Laboratory data

formula	unit cell (lab-measured)
Li2Ga2GeS6 (orthorhombic)	a = 11.94 Å
NiV3 (cP8)	a = 4.71 Å